Measured properties

composition & method & heat capacity [J/(mol K)] \\
\hline
KNO3 (Pnma, α, orthorhombic, G0_2, 298 K) & experiment & 96.4 \\
Ho (P63/mmc, hcp) & experiment & 28 \\
AgI (298 K) & experiment & 54.43 \\
KCN (I, 298.15 K) & experiment & 66.391 \\
PbO (298.15 K) & experiment & 48.59 \\
Be (hcp, 298 K) & experiment & 16.49 \\
Nb (mean over 0-100 C, 273 to 373 K) & experiment & 25.4 \\
Zr (mean over 0 to 100 C, 273 to 373 K) & experiment & 26.5 \\